Reported measurements

## In2O
Experimental results
density: 6.31 g/cm³

## FeAsO4(H2O)2 (scorodite, 298 K)
Experimental results
density: 3.28 g/cm³

## La (P63/mmc, α, hcp (A3))
Experimental results
density: 6.188 g/cm³

## NaCl (Fm-3m, NaCl structure, X-ray density, 298 K)
Experimental results
density: 2.168 g/cm³

## Mn (P4132, β, 298 K)
Experimental results
density: 7.24 g/cm³

## SnO2 (P42/mnm, cassiterite, specific gravity)
Experimental results
density: 7 g/cm³

## Ti
Experimental results
density: 4.49 g/cm³

## (NH4)4Mo8O26(H2O)4 (P-1, triclinic, formed by drying the 5-hydrate in air)
Experimental results
density: 3.02 g/cm³

## NH3 (solid, 194 K)
Experimental results
density: 0.817 g/cm³

## KHCO3 (P21/c, kalicinite, synthetic)
Experimental results
density: 2.168 g/cm³

## Mg0.6Fe0.4SiO3 (orthopyroxene)
Experimental results
density: 3.49 g/cm³

## Pb2Sb2S5 (monoclinic)
Experimental results
density: 5.78 g/cm³

## K2S2O8
Experimental results
density: 2.45 g/cm³

## NH4H2PO4 (listed as specific gravity)
Experimental results
density: 1.803 g/cm³

## K2Mg2(SO4)3 (P213, langbeinite, from X-ray cell)
Experimental results
density: 2.824 g/cm³

## PbTe (altaite)
Experimental results
density: 8.2 g/cm³

## Al3NO3 (cubic, calculated from lattice parameter)
Experimental results
density: 3.78 g/cm³

## Fe(OH)3 (bernalite, printed as specific gravity)
Experimental results
density: 3.32 g/cm³

## HfO2 (tetragonal)
Experimental results
density: 10.1 g/cm³

## TlBr
Experimental results
density: 7.557 g/cm³

## Pb (fc cubic, 293 K)
Experimental results
density: 11.3 g/cm³

## AgCl (face centered cubic)
Experimental results
density: 5.56 g/cm³

## H3PO2
Experimental results
density: 1.5 g/cm³

## Pr (P63/mmc, α, hcp, calculated from cell dimensions)
Experimental results
density: 6.776 g/cm³

## MoSi2 (I4/mmm, tetragonal)
Experimental results
density: 6.12 g/cm³

## CoSiF6(H2O)6 (trigonal, 292 K)
Experimental results
density: 2.11 g/cm³

## NaZn3(AsO4)(AsO3OH)2 (C2/c, o'danielite, calculated from X-ray cell)
Experimental results
density: 4.49 g/cm³

## SrLi0.5Re0.5O3 (perovskite, X-ray density)
Experimental results
density: 6.326 g/cm³

## PbZnSiO4 (larsenite, printed as specific gravity)
Experimental results
density: 5.9 g/cm³

## Ge0.30Se0.70 (amorphous)
Experimental results
density: 4.34 g/cm³

## NaAlSi2O6(H2O) (analcite, cubic, 298 K)
Experimental results
density: 2.258 g/cm³

## Ni2FeO2(BO3) (Pbam, bonaccordite)
Experimental results
density: 5.19 g/cm³